## As2Se3 (amorphous, at 10600 nm)
Experimental results
refractive index: 2.775